Reported measurements

- Fe3O4 (magnetite, K1' at zero stress, includes magnetoelastic part): magnetic anisotropy constant (measured) -0.0135 MJ/m³
- Fe0.10Co0.20Ni0.70 (Fm-3m, fcc, K1; alloy percentages not stated as at.% or wt.%, 473 K): magnetic anisotropy constant (measured) -0.00252 MJ/m³
- Tb (low temperature): magnetic anisotropy constant (measured) -55 MJ/m³
- SrFe12O19: magnetic anisotropy constant (measured) 0.36 MJ/m³